NdB6 (for Nd, 80 to 300 K) by measurement -> effective paramagnetic moment 3.54 μB
Sm2(SO4)3(H2O)8 (from susceptibility at T, not Curie-Weiss fit, for Sm, 293 K) by measurement -> effective paramagnetic moment 1.57 μB
Co2VAl (L2_1/B2, partial B2 disorder, for Co) by measurement -> effective paramagnetic moment 1.64 μB
HoS (apparent moment at ordinary temperatures, for Ho) by measurement -> effective paramagnetic moment 10.3 μB